CeB6 ((100) face, Richardson value for A = 120.4) by measurement -> work function 2.4 eV